Measured properties

When AgCl (infrared optical material) is measured, the refractive index is 2.

When ZnS (P63mc, at 2000 nm, wurtzite, in the basal plane) is measured, the refractive index is 2.3.